When Na7Al5Si7O24(CO3)(H2O)3 (P63mc, cancrisilite, measured specific gravity) is measured, the density is 2.4 g/cm³. Researchers measured CuO (tenorite, mineral, specific gravity) and found that its density is 6.5 g/cm³. When Cu (polycrystal, wire, specific gravity) is measured, the density is 8.9 g/cm³. Researchers measured Sc2(SO4)3 (sample not very pure, 296 K) and found that its density is 2.605 g/cm³. Researchers measured InCl2 (orthorhombic, 298 K) and found that its density is 3.655 g/cm³. When NbC (γ, fcc (rock-salt)) is measured, the density is 7.82 g/cm³. Researchers measured Zn(PO3)2 (amorphous, melt-quenched glass) and found that its density is 2.88 g/cm³. Researchers measured CaF2 (Fm-3m, fluorite, colorless) and found that its density is 3.2 g/cm³. Researchers measured Eu2O3 (cubic) and found that its density is 7.3 g/cm³. When KFe2S3 (Cmcm, rasvumite, measured specific gravity) is measured, the density is 3.1 g/cm³. Researchers measured Na2B4O7(H2O)10 (298 K) and found that its density is 1.73 g/cm³. When Al2O3 (corundum, ruby, Cr-doped) is measured, the density is 3.99 g/cm³. Researchers measured TiSi2 (orthorhombic) and found that its density is 4.13 g/cm³. When Cu2CdSnS4 (tetragonal) is measured, the density is 4.77 g/cm³. Researchers measured Al0.36Sm3Ge0.98S7 (hexagonal, calculated from X-ray cell) and found that its density is 5.065 g/cm³. Researchers measured CaCO3 (Pnma, aragonite, Pmcn setting) and found that its density is 2.929 g/cm³.